Experimental results

compound, source, hyperfine field [T]
"Yb5Fe2B6 (Fe2 on R 3a site, for Fe, 80 K)", experimental, 10
"LuFe2 (Fd-3m, cubic Laves, for Fe, 300 K)", experimental, 18
"Fe3O4 (spinel, octahedral Fe2.5+, 15% component, for Fe, 310 K)", experimental, 45
"ZrFe2 (Laves phase, Fe site magnetised along easy direction, parallel to field-gradient axis, for Fe, 4 K)", experimental, 21
"Fe2O3 (hematite, hematite in coal coke, NaOH-treated, for Fe, 298 K)", experimental, 51
"YBaFe2O5 (charge-ordered, Fe3+ site, approximate value, for Fe)", experimental, 50
"Fe2O3 (powder, ε, orthorhombic, Fe1 and Fe2 sites, for Fe, 298 K)", experimental, 44
"Gd2Fe14B (16k1 site, for Fe, 4.2 K)", experimental, 33
"Gd2Fe14C (4e site, for Fe, 4.2 K)", experimental, 31
"Fe (film, fcc (γ), antiferromagnetic saturation value, approximate, 18 Å film on Cu(001), for Fe)", experimental, 2.4
"Pr2Fe14B (4f site, for Pr, NMR, 4.2 K)", experimental, 257
"Eu3Fe5O12 (Ia-3d, garnet, c site, other of two inequivalent, for Eu, 4.2 K)", experimental, 62
"Fe5Si3 (second of two Fe sites; possibly amorphous component in milled and annealed composite, for Fe, 298 K)", experimental, 12
"GdCu6Al6 (I4/mmm, ThMn12 type, for Gd)", experimental, 25
"Fe2O3 (R-3c, hematite, natural hematite in weathered trachyte, for Fe, 293 K)", experimental, 51
"Cu0.5Co0.5Fe1.99La0.01O4 (Fd-3m, powder, spinel, A site, for Fe, 298 K)", experimental, 49
"Fe3O4 (magnetite, outer sextet, tetrahedral Fe3+ site; literature value, for Fe, 298 K)", experimental, 49
"Fe2O3 (R-3c, hematite, natural hematite in desert soil, for Fe)", experimental, 52
"YFeO3 (powder, perovskite, in milled and annealed mixture with hematite, for Fe, 298 K)", experimental, 50
"Fe2O3 (R-3c, hematite, natural hematite in claystone, horizontal drill, for Fe)", experimental, 51
"Co50Fe35Ni15 (powder, fcc, mean of field distribution, mechanically alloyed then annealed, for Fe)", experimental, 33